Values from experiment

Th2(OH)2(NO3)6(H2O)8 | experimental | unit cell a = 6.77 Å, b = 11.69 Å, c = 13.77 Å
GeSnS3 (stangersite, monoclinic) | experimental | unit cell a = 7.27 Å, b = 10.2 Å, c = 6.85 Å
Zn3(SeO3)3(H2O) (triclinic) | experimental | unit cell a = 8.04 Å, b = 8.08 Å, c = 8.88 Å
KCNS (orthorhombic) | experimental | unit cell a = 6.67 Å, b = 7.59 Å, c = 6.65 Å
NH4BF4 (BaSO4 type) | experimental | unit cell a = 9.06 Å, b = 5.64 Å, c = 7.23 Å
Al0.5Zn1.5Zr (Pm-3m, AuCu3 type) | experimental | unit cell a = 4.07 Å
TiC (298 K) | experimental | unit cell a = 4.32 Å
Ni2PSn (T5, Ni2PSn type) | experimental | unit cell b = 3.59 Å
Sc11B305 | experimental | unit cell a = 10.96 Å, c = 24.09 Å
Sr2Er8(SiO4)6O2 (P63/m, apatite) | experimental | unit cell a = 9.36 Å, c = 6.81 Å
Pa (α, tetragonal) | experimental | unit cell a = 3.93 Å, c = 3.24 Å
Ca2BAsO4(OH)4 (cahnite) | experimental | unit cell a = 7.11 Å
PuNi5 (P6/mmm, CaZn5 type, Ni-rich limit) | experimental | unit cell a = 4.86 Å, c = 3.98 Å
La2Zr2O7 (cubic) | experimental | unit cell a = 10.79 Å
Cs0.5Cd0.75PS3(H2O)1.02 | experimental | unit cell a = 6.55 Å, b = 10.82 Å, c = 10.12 Å
BaCeO3 (E2_1 (perovskite type), listed as cubic) | experimental | unit cell a = 4.39 Å